Measured properties

By experiment, one obtains for SiC (P63mc, 4H, acceptor, cubic Si site, relies on gap of 3287 meV, for Al) a defect level above the valence band of 201.3 meV.
By experiment, one obtains for Si (acceptor, for Zn) a defect level above the valence band of 260 meV.